Researchers measured VCu3S4 (P-43m, sulvanite, for V-S) and found that its bond length is 2.19 Å.
When DyCrO4 (I41/a, powder, scheelite, shorter of two Dy-O distances, for Dy-O, 80 K) is measured, the bond length is 2.3413 Å.
Researchers measured RbBF4 (baryte type, mean of 12 neighbours, for Rb-F) and found that its bond length is 3.07 Å.
Researchers measured Eu5Sn3S12 (Pmc21, shortest bond at Sn(1) site, for Sn-S) and found that its bond length is 2.51 Å.
Researchers measured Rh (Fm-3m, fcc, for Rh-Rh, 298 K) and found that its bond length is 2.69 Å.
When Mg2SiO4 (Fd-3m, spinel, average, for Si-O) is measured, the bond length is 1.66 Å.
Researchers measured CaSiO2.5(OH)(H2O)0.5 (suolunite, average over Ca coordination polyhedra, for Ca-O) and found that its bond length is 2.518 Å.
Researchers measured Ca(NH2BH3)2(NH3) (P21/c, monoclinic, shorter of two Ca-N bonds to amidoborane, for Ca-N) and found that its bond length is 2.4 Å.
When Ba2YCu3O6.8 (Cu(1)-O(1), chain copper site, for Cu-O, 298 K) is measured, the bond length is 1.843 Å.
When Cs2PdAs2 (Cmcm, K2PdAs2 type, for Pd-As) is measured, the bond length is 2.49 Å.
Researchers measured CaBe2P2O8 (P21/c, hurlbutite, Ca-O6, for Ca-O) and found that its bond length is 2.46 Å.
When CaMgSi2O6 (C2/c, diopside, to O1 site, for Ca-O) is measured, the bond length is 2.374 Å.
Researchers measured (NH4)2Cu(SO4)2(H2O)6 (water H2O(9), first H, riding-motion corrected, for O-H) and found that its bond length is 0.991 Å.
When Rb2Se (Fm-3m, anti-fluorite, for Rb-Se) is measured, the bond length is 3.47 Å.
When Mg2SiO4 (wadsleyite (β), mean of six, M1 site, for Mg-O) is measured, the bond length is 2.069 Å.
Researchers measured NbS3 (short metal-metal pair distance in paired chain, for Nb-Nb) and found that its bond length is 3.04 Å.
Researchers measured Cs2KRhF6 (Fm-3m, powder, elpasolite, for Rh-F) and found that its bond length is 1.99 Å.
When NaAlSi3O8 (P-1, low albite, mean, tetrahedral Si, for Si-O, 300 K) is measured, the bond length is 1.61 Å.
Researchers measured ZrSe3 (P21/m, ZrSe3 type, monoclinic, shortest anion-anion pair, for Se-Se) and found that its bond length is 2.351 Å.
When MgUO2(SO4)2(H2O)11 (C2/c, uranyl oxygen, for U-O) is measured, the bond length is 1.77 Å.
Researchers measured Al2O3 (corundum, mean over octahedral site, for Al-O) and found that its bond length is 1.913 Å.
When MnCO3 (R-3c, calcite type, for Mn-O) is measured, the bond length is 2.22 Å.
When ZrSiO4 (I41/amd, zircon, four shorter of eight bonds, for Zr-O) is measured, the bond length is 2.13 Å.
When CaCO3 (R-3c, calcite structure, for Ca-O) is measured, the bond length is 2.37 Å.
Researchers measured Pr2Si2O7 (P21/c, G-type, Si(2)-O(1) bridging bond, for Si-O) and found that its bond length is 1.638 Å.
When LuFeO3 (Pnma, shortest of three Fe-O distances, for Fe-O) is measured, the bond length is 1.997 Å.
Researchers measured H2O2 (P43212, without thermal motion correction, for O-H) and found that its bond length is 0.988 Å.
When CoAs3 (Im-3, skutterudite, for Co-As) is measured, the bond length is 2.35 Å.
When Br2 (solid, intramolecular bond in solid, for Br-Br, 170 K) is measured, the bond length is 2.289 Å.
Researchers measured Na6B18Se17 (C2/c, average, bridging Se, BSe3 unit, for B-Se, 293 K) and found that its bond length is 1.973 Å.
When LiNH2BH3 (Pbca, powder, for B-N, 298 K) is measured, the bond length is 1.56 Å.
When Bi3Mn4O12(NO3) (P3, powder, Mn(1)-O(1), for Mn-O) is measured, the bond length is 1.82 Å.